Task: give the experimental result for Zn (573 K).
Answer: thermal conductivity 100 W/(m K)

Q: What thermal conductivity has been measured for Fe (Im-3m, bcc, 296 K)?
A: 80.4 W/(m K).

Q: What thermal conductivity has been measured for Tl4PbTe3 (polycrystal, lattice part, hot-pressed)?
A: 0.58 W/(m K).

Task: give the experimental result for SiC (ceramic, 295 K).
Answer: thermal conductivity 95 W/(m K)

Task: give the experimental result for SiO2 (low-quartz, average over crystal directions, 373 K).
Answer: thermal conductivity 6.7 W/(m K)

Task: give the experimental result for ZnO (approximate value, 473 K).
Answer: thermal conductivity 17 W/(m K)

Task: give the experimental result for ThO2 (673 K).
Answer: thermal conductivity 5.06 W/(m K)

Q: What thermal conductivity has been measured for Y3Al5O12 (Ia-3d, garnet, 1273 K)?
A: 3 W/(m K).

Q: What thermal conductivity has been measured for (Dy0.2Ho0.2Er0.2Y0.2Yb0.2)3NbO7?
A: 0.72 W/(m K).

Q: What thermal conductivity has been measured for Al2O3 (ceramic, nominal 99.9% Al2O3, typical value, 1073 K)?
A: 6.3 W/(m K).

Q: What thermal conductivity has been measured for W (373 K)?
A: 166 W/(m K).

Task: give the experimental result for CaCO3 (R-3c, calcite, along c, 273 K).
Answer: thermal conductivity 5.52 W/(m K)